Measured properties

- GaAs (film, 1e+14 carriers per cm³, n-type epitaxial film, MOVPE on GaAs, Hall, 300 K): electron mobility (experimental) 6500 cm²/(V s)
- K (Hall): electron mobility (experimental) 72 cm²/(V s)
- ZnSe (film, 1e+15 carriers per cm³, n-type, epitaxial on semi-insulating GaAs, Hall factor taken as 1, Hall, 300 K): electron mobility (experimental) 382 cm²/(V s)
- ZnO (P63mc, film, wurtzite, largest value, sputtered film): electron mobility (experimental) 40 cm²/(V s)